Values from experiment

Researchers measured Dy4Ni10Ga21 (Ho4Ni10Ga21 type) and found that its unit cell is a = 20.87 Å, b = 15.45 Å, c = 4.09 Å.
When Pb4Zn2(SiO4)(Si2O7)(SO4) (queitite) is measured, the unit cell is a = 11.36 Å, b = 5.27 Å, c = 12.65 Å.
When Li8IrO6 (R-3, Li8SnO6 type) is measured, the unit cell is a = 5.42 Å, c = 15.06 Å.
When InAlCuO4 (R-3m, (1,1)-type) is measured, the unit cell is a = 3.31 Å.
When Cu2NiGeS4 (zincblende-like, orthorhombic, 300 K) is measured, the unit cell is a = 5.33 Å, b = 5.26 Å, c = 5.23 Å.
When Co2Nb (Fd-3m, C15, 298 K) is measured, the unit cell is a = 6.77 Å.
When ReF4 (powder, tetragonal cell) is measured, the unit cell is a = 10.12 Å, c = 15.95 Å.
When Fe3Al2(SiO4)3 (almandine) is measured, the unit cell is a = 11.52 Å.
When Ag3AsO4 (P-43n, cubic (H2_1)) is measured, the unit cell is a = 6.12 Å.
When Cs3TbF7 (cubic, (NH4)3ZrF7 type) is measured, the unit cell is a = 9.89 Å.
Researchers measured Ti0.86V0.14 (ω, metastable, formed by high-pressure soaking; overall alloy composition) and found that its unit cell is a = 4.59 Å, c = 2.81 Å.
Researchers measured CdGd (Pm-3m, CsCl type, 298 K) and found that its unit cell is a = 3.75 Å.